In the laboratory, ZrCl4 (P2/c, monoclinic, 298 K) shows a standard entropy of 181 J/(mol K).
According to lab measurements, Te (A8, 298 K) has a standard entropy of 50 J/(mol K).
According to lab measurements, Ag2S (beta, 298 K) has a standard entropy of 150 J/(mol K).
In the laboratory, BaF2 (cubic) shows a standard entropy of 96 J/(mol K).
In the laboratory, CsBr (298 K) shows a standard entropy of 117 J/(mol K).
In the laboratory, PbS (galena, 298.15 K) shows a standard entropy of 92 J/(mol K).
According to lab measurements, Li2Si2O5 (298 K) has a standard entropy of 126 J/(mol K).
In the laboratory, Na2SeO4(H2O)10 (derived from Gibbs energy and enthalpy, 298.15 K) shows a standard entropy of 624 J/(mol K).
According to lab measurements, SnO2 (tetragonal) has a standard entropy of 52 J/(mol K).
According to lab measurements, Mg3N2 (cubic) has a standard entropy of 88 J/(mol K).
In the laboratory, GdI3 (298.15 K) shows a standard entropy of 226 J/(mol K).
According to lab measurements, CaCl2(H2O)6 (trigonal) has a standard entropy of 285 J/(mol K).
In the laboratory, FeF2 (P42/mnm, rutile type, 298 K) shows a standard entropy of 87 J/(mol K).
According to lab measurements, CdCl2 (R-3m, C19, 298.15 K) has a standard entropy of 116 J/(mol K).
In the laboratory, Be2SiO4 (trigonal, 298 K) shows a standard entropy of 64 J/(mol K).
According to lab measurements, ZnI2 (298 K) has a standard entropy of 161 J/(mol K).
According to lab measurements, Ni (298 K) has a standard entropy of 30 J/(mol K).
According to lab measurements, Ru (P63/mmc, hcp, 298 K) has a standard entropy of 29 J/(mol K).
In the laboratory, Na3AlF6 (α, 298 K) shows a standard entropy of 239 J/(mol K).
In the laboratory, SiC (α, hexagonal, 298 K) shows a standard entropy of 16 J/(mol K).
According to lab measurements, TlCl3 (298 K) has a standard entropy of 152 J/(mol K).
According to lab measurements, EuCl3 (hexagonal, 298 K) has a standard entropy of 144 J/(mol K).
According to lab measurements, C (Fd-3m, diamond, 300 K) has a standard entropy of 2.4 J/(mol K).
In the laboratory, Hg2Cl2 (calomel, 298 K) shows a standard entropy of 196 J/(mol K).
According to lab measurements, ThS2 (298 K) has a standard entropy of 96 J/(mol K).
In the laboratory, AuCl3 (298 K) shows a standard entropy of 146 J/(mol K).
According to lab measurements, Dy (hexagonal) has a standard entropy of 75 J/(mol K).
According to lab measurements, Pb3O4 (298.15 K) has a standard entropy of 211 J/(mol K).
In the laboratory, Hg2Cl2 (calomel, 298 K) shows a standard entropy of 192 J/(mol K).
According to lab measurements, Ti2O3 (trigonal, 298 K) has a standard entropy of 79 J/(mol K).
In the laboratory, C60 (298 K) shows a standard entropy of 426 J/(mol K).
According to lab measurements, Cd (P63/mmc, hcp) has a standard entropy of 52 J/(mol K).